Laboratory data

Experiments find that Cr4Fe2O9 (373 to 1473 K) has a linear thermal expansion coefficient of 8.28 10⁻⁶/K.

Experiment gives Al2SiO5 (andalusite, 293 to 1273 K) a linear thermal expansion coefficient of 6.2 10⁻⁶/K.

Experiments find that TiB2 (hexagonal, along c, 298 to 1273 K) has a linear thermal expansion coefficient of 8.6 10⁻⁶/K.

Experiments find that Ni3Al (1273 to 1473 K) has a linear thermal expansion coefficient of 19.1 10⁻⁶/K.

Experiment gives BN (P63/mmc, ceramic, h-BN, hot isostatically pressed, 0.1 mass% B2O3, density 2.2 g/cm3, 293 to 1273 K) a linear thermal expansion coefficient of 4.4 10⁻⁶/K.

Experiments find that Ag (1000 K) has a linear thermal expansion coefficient of 25.9 10⁻⁶/K.

Experiments find that Ca (Fm-3m, α, fcc, 75 K) has a linear thermal expansion coefficient of 14.16 10⁻⁶/K.

Experiments find that Ta (1000 K) has a linear thermal expansion coefficient of 7.3 10⁻⁶/K.